[measured] Nb2Co4O9 (P-3c1, corundum type): Néel temperature = 27 K
[measured] Ca2CuO2Cl2 (tetragonal): Néel temperature = 247 K
[measured] Y(Mn0.7Fe0.3)12 (I4/mmm): Néel temperature = 230 K
[measured] V2.6Te4: Néel temperature = 52 K